Experimental results

Task: give the experimental result for Zr (enthalpy of atomization from standard state, 298 K).
Answer: cohesive energy 605 kJ/mol

Q: What cohesive energy has been measured for Bi (heat of sublimation at 25 C, 298 K)?
A: 207.2 kJ/mol.

Task: give the experimental result for Co (enthalpy of atomization at 25 C, 298 K).
Answer: cohesive energy 439 kJ/mol

Q: What cohesive energy has been measured for W (standard atomisation enthalpy)?
A: 844 kJ/mol.

Task: give the experimental result for Ba (enthalpy of atomization at 298.15 K, 298.15 K).
Answer: cohesive energy 180 kJ/mol

Task: give the experimental result for Cs (enthalpy of atomization to monatomic gas at 298 K, 298 K).
Answer: cohesive energy 77 kJ/mol

Task: give the experimental result for S (enthalpy of atomization at 25 C, 298 K).
Answer: cohesive energy 280 kJ/mol

Q: What cohesive energy has been measured for Na (standard enthalpy of sublimation)?
A: 109.5 kJ/mol.

Q: What cohesive energy has been measured for Ge (bulk heat of sublimation)?
A: 372 kJ/mol.

Task: give the experimental result for Al (enthalpy of atomization at 298 K, 298 K).
Answer: cohesive energy 326.4 kJ/mol

Q: What cohesive energy has been measured for Si (298 K)?
A: 455.6 kJ/mol.

Q: What cohesive energy has been measured for Sn (sublimation enthalpy)?
A: 301 kJ/mol.

Q: What cohesive energy has been measured for Be (sublimation enthalpy to gas)?
A: 314 kJ/mol.

Q: What cohesive energy has been measured for P (standard atomisation enthalpy at 298 K, 298 K)?
A: 315 kJ/mol.

Task: give the experimental result for Ta (atomisation enthalpy at 298 K from standard-state element, 298 K).
Answer: cohesive energy 782 kJ/mol

Q: What cohesive energy has been measured for Pt (fcc, 0 K)?
A: 564 kJ/mol.